P4Se3 (Pnma, mean within P4Se3 molecule, for P-Se) | experimental | bond length 2.2 Å
LiBr (crystal at melting point, for Li-Br) | experimental | bond length 2.9 Å
Cu(NH3)4SeO4 (second of four Se-O bonds, for Se-O) | experimental | bond length 1.6 Å
K2MnCl4(H2O)2 (four equal bonds, for Mn-Cl) | experimental | bond length 2.5 Å
Nd2(SO4)3(H2O)8 (to O(8), shortest of eight Nd-O, for Nd-O) | experimental | bond length 2.4 Å
Al2SiO5 (sillimanite, mean over the six bonds of site Al1, for Al-O) | experimental | bond length 1.9 Å
Ba3Cu2O4Cl2 (Pmma, Cu2 site, for Cu-O, 293 K) | experimental | bond length 2 Å
SrNdFeO4 (I4/mmm, powder, K2NiF4 type, four in-plane bonds, for Fe-O) | experimental | bond length 1.9 Å
Ca2CuO3 (Immm, for Ca-O) | experimental | bond length 2.3 Å
K4XeO6(H2O)9 (for Xe-O) | experimental | bond length 1.9 Å
SrFe2P2 (I4/mmm, ThCr2Si2 type, for Fe-P) | experimental | bond length 2.2 Å
Mn(HSO4)2(H2SO4)2 (mean S-O (not S-OH) in H2SO4 groups, for S-O) | experimental | bond length 1.4 Å